Values from experiment

Pt0.892Rh0.108 | experimental | density 21 g/cm³
CdS (given as specific gravity, 293 K) | experimental | density 4.8 g/cm³
GaS (hexagonal, 298 K) | experimental | density 3.8 g/cm³
TlMnCl3 | experimental | density 4.8 g/cm³
As2O3 (specific gravity) | experimental | density 3.9 g/cm³
AlN (2H) | experimental | density 3.3 g/cm³
P4S5 (P21/m, β, X-ray density) | experimental | density 2.3 g/cm³
ZnCl2 (tetragonal, 298 K) | experimental | density 2.9 g/cm³